Si3N4 has a 5.05 eV bandgap. How wide is the bandgap in Sn3N4? It's approximately 1.55 eV.